Experimental results

- Mn3Zn0.41Ag0.41N (Pm-3m, polycrystal, antiperovskite, 298 K): unit cell (measured) a = 3.92 Å
- LiN3(H2O) (P63/mcm): unit cell (measured) a = 9.26 Å, c = 5.59 Å
- Mg(BH4)2(NH3)2(NH3BH3) (P4bm, tetragonal P4bm): unit cell (measured) a = 9.46 Å, c = 5.52 Å
- CaSO4(H2O)0.5 (powder, bassanite, 298 K): unit cell (measured) a = 12.03 Å, b = 6.93 Å, c = 12.67 Å
- NiIn (P6/mmm, CoSn type (B35)): unit cell (measured) a = 5.25 Å
- CoPu2 (hP9): unit cell (measured) a = 7.91 Å
- CuHfF6(H2O)4: unit cell (measured) a = 5.69 Å, b = 10.07 Å, c = 7.56 Å
- BaY0.5Ta0.5O3 (Fm-3m, (NH4)3FeF6 type): unit cell (measured) a = 8.43 Å